Experimental results

[experimental] Ni3Sn4: monoclinic angle β = 105 °
[experimental] Fe2P4O12 (Cu2P4O12 type cyclotetraphosphate): monoclinic angle β = 118.76 °
[experimental] Sn4Pb4FeSb2S15 (incaite, pseudo-tetragonal layer of misfit structure): monoclinic angle β = 90.28 °
[experimental] VOSO4(H2O)5 (monoclinic): monoclinic angle β = 110.9 °
[experimental] Ce3Br(SiS4)2 (monoclinic): monoclinic angle β = 97.295 °
[experimental] Cu3(CO3)2(OH)2 (powder, azurite): monoclinic angle β = 92.48 °
[experimental] K2NbOF5(KHF2) (monoclinic): monoclinic angle β = 86.6 °
[experimental] NH4Al2(AlSi3)O10(OH)2 (mica): monoclinic angle β = 101.4 °
[experimental] (NH4)2Fe(SO4)2(H2O)6 (Tutton salt): monoclinic angle β = 106.8 °
[experimental] CaAl2Si4O12(H2O)2 (wairakite): monoclinic angle β = 90.5 °
[experimental] MgWO4 (monoclinic): monoclinic angle β = 89.7 °
[experimental] (Lu0.097Y0.903)2SiO5 (Ce-doped, 298 K): monoclinic angle β = 122.19 °
[experimental] CaMg(AsO4)F (tilasite): monoclinic angle β = 121.17 °
[experimental] NaMn2O4(H2O)1.5 (birnessite): monoclinic angle β = 103.18 °
[experimental] Cu(ReO4)2 (monoclinic): monoclinic angle β = 92.71 °
[experimental] RbAlSi3O8 (feldspar): monoclinic angle β = 116.29 °